Experiments find that SnO2 (with Au, 298 K) has a Schottky barrier for electrons of 0.98 eV.

Experiment gives GaAs (film, 1e+16 carriers per cm³, MOCVD-grown GaAs, metal deposited in UHV, with Zn) a Schottky barrier for electrons of 0.81 eV.

Experiments find that Si (n-type, unreacted Ti contact, with Ti) has a Schottky barrier for electrons of 0.52 eV.

Experiments find that GaAs (n-type, with Al) has a Schottky barrier for electrons of 0.85 eV.

Experiment gives SiC (P63mc, 6H, n-type, with Ti, 300 K) a Schottky barrier for electrons of 0.3 eV.

Experiment gives GaAs (n-type, chemically etched surface, with Hf, 300 K) a Schottky barrier for electrons of 0.72 eV.

Experiments find that InP (n-type, conventional diode without interlayer, with Cu) has a Schottky barrier for electrons of 0.48 eV.

Experiments find that CdSe (n-type, highest reported value, with Au, 300 K) has a Schottky barrier for electrons of 0.7 eV.

Experiments find that Si ((111) face, intimate contact on vacuum-cleaved surface, with Cu) has a Schottky barrier for electrons of 0.75 eV.

Experiment gives Si (n-type, with PtSi) a Schottky barrier for electrons of 0.85 eV.

Experiment gives Si ((111) face, type-A epitaxial interface, n-type, laterally homogeneous, with NiSi2, 298 K) a Schottky barrier for electrons of 0.66 eV.

Experiments find that GaAs ((100) face, n-type, with Er) has a Schottky barrier for electrons of 0.85 eV.